Li (isotopically enriched, 99.8% 7Li, 293 K) | measured | density 0.54 g/cm³
ZrS2 (P-3m1, C6 (CdI2 type), 298 K) | measured | density 3.9 g/cm³
Na2B4O7(H2O)10 (borax, prismatic) | measured | density 1.8 g/cm³
NdB6 | measured | density 4.9 g/cm³
K3Li2Nb5O15 (tetragonal) | measured | density 4.3 g/cm³
ZrO(NO3)2(H2O)6 (293 K) | measured | density 2.1 g/cm³
BaAl0.8Fe11.2O19 (ceramic, M-type hexaferrite, X-ray theoretical density, sintered with 3 wt% Bi2O3) | measured | density 5.2 g/cm³
Na2CO3 (natrite) | measured | density 2.5 g/cm³
Er3Al5O12 (Ia-3d, garnet) | measured | density 6.4 g/cm³
PbCO3 (cerussite, given as specific gravity) | measured | density 6.5 g/cm³
Rb2Co(SO4)2(H2O)6 (monoclinic, 288 K) | measured | density 2.6 g/cm³
Eu2O3 | measured | density 7.3 g/cm³
P (isometric (colorless or yellow)) | measured | density 1.8 g/cm³
ZrO2 (cubic) | measured | density 6.2 g/cm³
La1.85Sr0.15CuO4 (I4/mmm) | measured | density 7 g/cm³
Ca2SiO4 (hexagonal) | measured | density 3 g/cm³
Na4Mn5Si10O24(OH)6(H2O)6 (P31m, zakharovite, measured specific gravity) | measured | density 2.6 g/cm³
MgO (periclase, theoretical, from X-ray diffraction, 298 K) | measured | density 3.6 g/cm³
Ta4AlC3 | measured | density 13 g/cm³
Tb2Si2O7 (powder, type B (triclinic), 293 K) | measured | density 5.9 g/cm³
SO3 (γ, orthorhombic, 263 K) | measured | density 2.3 g/cm³
C (diamond, bort variety) | measured | density 3.5 g/cm³
NaCl (NaCl type) | measured | density 2.2 g/cm³
Pb5Sb4S11 (boulangerite) | measured | density 6.2 g/cm³